formula, source, bond length [Å]
"Sr2RuO4 (I4/mmm, K2NiF4 type, for Ru-O)", lab-measured, 1.94